Measured properties

By experiment, one obtains for Gd (hexagonal) a Curie temperature of 293 K.
Measurements on YFe2 (crystalline compound) yield a Curie temperature of 535 K.
By experiment, one obtains for Gd2Fe17 a Curie temperature of 459 K.
By experiment, one obtains for Np2PdGa3 a Curie temperature of 62.5 K.
Measurements on Co2MnSi yield a Curie temperature of 1034 K.
By experiment, one obtains for Fe75P15C10 (amorphous, splat-cooled) a Curie temperature of 596.5 K.
By experiment, one obtains for Fe3Ge (P63/mmc, hexagonal D0_19 (ε)) a Curie temperature of 665 K.
Measurements on YCo5 yield a Curie temperature of 995 K.
Measurements on GdFeAl (P63/mmc, MgZn2 type) yield a Curie temperature of 260 K.
Measurements on Ni50.0Mn36.5Sn13.5 (polycrystal, austenite, ribbon annealed at 923 K, austenite phase) yield a Curie temperature of 312 K.
Measurements on Co2MnSn yield a Curie temperature of 829 K.
By experiment, one obtains for Ca2CoReO6 (P21/c, double perovskite) a Curie temperature of 130 K.
Measurements on NpB2 (approximate, rounded value) yield a Curie temperature of 100 K.
Measurements on TbFe1.2Mn0.8 (Fd-3m, powder, C15 (MgCu2 type)) yield a Curie temperature of 395 K.
Measurements on Ho0.1Dy0.9 (helix to ferromagnet) yield a Curie temperature of 78 K.
Measurements on La2NiMnO6 (film, double perovskite, on (001) SrTiO3, LaAlO3 and LSAT, approximate) yield a Curie temperature of 280 K.
Measurements on Cr5Te8 (CVD-grown nanosheet 30 nm thick) yield a Curie temperature of 160 K.
Measurements on Ni0.755Al0.245 (Ni3Al) yield a Curie temperature of 59 K.
By experiment, one obtains for EuB6 (early study, single transition seen) a Curie temperature of 13 K.
By experiment, one obtains for Gd3Rh2 (polycrystal, tetragonal Y3Rh2 type) a Curie temperature of 51 K.
By experiment, one obtains for Tb0.4Gd0.6Al2 (in 19 kOe field) a Curie temperature of 146 K.
Measurements on PrOs2Si2 yield a Curie temperature of 12.6 K.
By experiment, one obtains for Gd2CoMnO6 (annealed) a Curie temperature of 113 K.
Measurements on FeRh yield a Curie temperature of 670 K.
Measurements on La0.67Ba0.33Mn0.9Sn0.1O3 yield a Curie temperature of 325 K.
By experiment, one obtains for MnSi (P213, film, B20, helimagnetic to paramagnetic transition, film under in-plane tensile strain) a Curie temperature of 41 K.
Measurements on Ni53Mn23.5Ga23.5 (polycrystal, melt-spun ribbon annealed 1 h at 1073 K, in 100 Oe) yield a Curie temperature of 355 K.
Measurements on Sm0.4Eu0.2Sr0.4MnO3 yield a Curie temperature of 90 K.
Measurements on SmCo4B yield a Curie temperature of 470 K.
Measurements on FePd3 (Pm-3m, Cu3Au type) yield a Curie temperature of 529 K.
Measurements on FeTe (hexagonal, 30 nm thick CVD nanoplate) yield a Curie temperature of 220 K.
By experiment, one obtains for Pr0.85Gd0.15B4 a Curie temperature of 19.5 K.